composition, source, unit cell
"La2CuO4 (powder, Abma setting, annealed 500 C in Ar/air 80/20)", experimental, "a = 5.358 Å, b = 5.405 Å, c = 13.15 Å"
"C (monolayer, graphene)", experimental, a = 2.456 Å
K3ZrF7 (cubic), experimental, a = 8.988 Å
"Se (β-Se8 (monoclinic), P21/a setting, 293 K)", experimental, "a = 12.85 Å, b = 8.07 Å, c = 9.31 Å"
"Y2O2Bi (I4/mmm, polycrystal, ThCr2Si2 type, as-synthesized sample A)", experimental, "a = 3.873 Å, c = 13.25 Å"
"Ag6HgSiSe6 (γ, orthorhombic)", experimental, "a = 7.675 Å, b = 7.677 Å, c = 10.854 Å"
CrO3 (orthorhombic), experimental, a = 5.749 Å
"DyMo2Al4 (I4/mmm, YbMo2Al4 type)", experimental, "a = 6.742 Å, c = 5.318 Å"
"TaSe2 (P63/mmc, 2H)", experimental, a = 3.431 Å
"PbO (P4/nmm, litharge)", experimental, "a = 3.974 Å, c = 5.022 Å"
"CuGa0.5In0.5SSe (film, chalcopyrite, sphalerite subcell, spray-pyrolysed)", experimental, a = 5.68 Å
"HgCl2 (orthorhombic, Pbnm axis setting)", experimental, "a = 4.325 Å, b = 12.735 Å, c = 5.963 Å"